| compound | bond length [Å], lab-measured |
|---|---|
| CuAgSe (eucairite, from approximate subcell structure, for Ag-Se) | 2.67 |
| Cr (for Cr-Cr) | 2.493 |
| ScSi (Cmcm, CrB type, for Sc-Sc) | 3.31 |
| LiSi (I41/a, for Si-Si) | 2.417 |
| Cs2Re2Br8 (Pbca, for Re-Re) | 2.227 |
| Yb (Fm-3m, fcc, for Yb-Yb, 298 K) | 3.876 |
| Rb2Pd(CN)4(H2O)1 (C2 site, uncorrected for thermal motion, for Pd-C) | 2.038 |
| SnO2 (P42/mnm, cassiterite (rutile type), for Sn-O) | 2.051 |
| Mg1.75SiH0.5O4 (hydrous wadsleyite, average over Mg3 octahedron, for Mg-O, 298 K) | 2.092 |
| Cr(NH3)6Ni(H2O)6Cl5(NH4Cl)0.5 (Fd-3, for Cr-N) | 2.071 |
| Ba6Ti17O40 (C2/c, average around Ti(11) site, for Ti-O) | 1.986 |
| ScB2C2 (oP20, for Sc-Sc) | 3.295 |
| K2NaCrF6 (Fm-3m, powder, elpasolite, for Cr-F) | 1.933 |
| Pr2Hf3(MoO4)9 (average over Pr-O polyhedron, for Pr-O) | 2.492 |
| ZnIn2S4 (R3m, rhombohedral, Zn in tetrahedra, longer distance, for Zn-S) | 2.43 |
| VSe2O6 (terminal O, for Se-O) | 1.69 |
| Tm2O3 (Ia-3, Tl2O3 type, for Tm-O) | 2.24 |
| PbLu3Nb6Cl15O6 (mean within Nb6 cluster, for Nb-Nb) | 2.904 |
| RbMnF4 (short axial bond, first Mn site, for Mn-F, 9.6 K) | 1.802 |
| Fe3(PO4)2(H2O)8 (mean over PO4 tetrahedra, for P-O) | 1.542 |
| Sc3CoC4 (Sc(2) site, for Sc-C) | 2.3576 |
| C (Fd-3m, diamond, for C-C) | 1.5 |
| Cr1.15Na0.34Se2 (rhombohedral, for Na-Se) | 2.95 |
| NiS2 (Pa-3, pyrite, for S-S) | 2.075 |